[lab-measured] SiO2 (amorphous): density = 2.1 g/cm³
[lab-measured] Li2SeO4(H2O): density = 2.6 g/cm³
[lab-measured] LuB4 (tetragonal): density = 7.5 g/cm³
[lab-measured] CrSi2 (experimental, not X-ray, 298 K): density = 4.9 g/cm³
[lab-measured] PbS (Fm-3m, galena, at STP): density = 7.6 g/cm³
[lab-measured] Al(OH)3 (P21/c, gibbsite): density = 2.4 g/cm³
[lab-measured] LiYF4 (I41/a, scheelite, 300 K): density = 4 g/cm³
[lab-measured] Nb2AsC (P63/mmc, theoretical density from lattice parameters): density = 8 g/cm³
[lab-measured] Np (α, 293 K): density = 20 g/cm³
[lab-measured] Na2Ca(PO4)F (nacaphite): density = 2.9 g/cm³
[lab-measured] Na2Al2Si3O10(H2O)2 (Fdd2, natrolite, X-ray density, 298 K): density = 2.2 g/cm³
[lab-measured] Mg(OH)2 (brucite): density = 2.4 g/cm³
[lab-measured] CrN (cubic): density = 6.1 g/cm³
[lab-measured] Na2BeF4 (γ', monoclinic, 293 K): density = 2.5 g/cm³
[lab-measured] CoS1.05: density = 5.5 g/cm³
[lab-measured] NH4Y(SO4)2(H2O)4 (298 K): density = 2.4 g/cm³
[lab-measured] SiO2 (amorphous, fused quartz): density = 2.2 g/cm³
[lab-measured] LiAlSi4O10 (petalite): density = 2.4 g/cm³
[lab-measured] KY(WO4)2 (wolframite type): density = 6.6 g/cm³
[lab-measured] SiC (theoretical full density): density = 3.2 g/cm³
[lab-measured] Tb2Si2O7 (powder, type E (orthorhombic)): density = 5.6 g/cm³
[lab-measured] LuAlO3 (Pnma): density = 8.3 g/cm³
[lab-measured] Gd(IO3)3 (calculated X-ray density): density = 5.7 g/cm³
[lab-measured] CaF2 (Fm-3m, fluorite, specific gravity of mineral): density = 3.1 g/cm³